According to lab measurements, CeS1.4 (with 1.5 at% Ta impurity, 293 to 1273 K) has a linear thermal expansion coefficient of 12.6 10⁻⁶/K.